Measured properties

Cu (for Cu, 973 to 1273 K) by measurement -> activation energy of diffusion 54 kcal/mol
Ge (for Cu, 973 to 1173 K) by measurement -> activation energy of diffusion 4.1 kcal/mol
Cu (interdiffusion, zero Mn limit, for Mn, 1021 to 1203 K) by measurement -> activation energy of diffusion 47.8 kcal/mol
Al (chemical diffusion, 0-0.215 at% Cu, for Cu, 778 to 908 K) by measurement -> activation energy of diffusion 31.12 kcal/mol
Ag0.9631Pd0.0369 (for Ag, 988 to 1215 K) by measurement -> activation energy of diffusion 43.7 kcal/mol
Zr (for Li, 1048 to 1123 K) by measurement -> activation energy of diffusion 33.7 kcal/mol
Ag (Fm-3m, fcc, for Pb) by measurement -> activation energy of diffusion 38.1 kcal/mol
Al (fcc, for Al) by measurement -> activation energy of diffusion 35.5 kcal/mol
KAlSi3O8 (C2/m, orthoclase, for Ar, 773 to 1073 K) by measurement -> activation energy of diffusion 43 kcal/mol
Fe (Im-3m, α, δ, for B, 293 to 823 K) by measurement -> activation energy of diffusion 19 kcal/mol
Cu0.72Zn0.28 (α, intrinsic diffusion coefficient in alloy, for Zn, 973 to 1183 K) by measurement -> activation energy of diffusion 41.2 kcal/mol
Co0.195Mn0.203Ni0.6 (polycrystal, for Co, 1293 to 1393 K) by measurement -> activation energy of diffusion 60.5 kcal/mol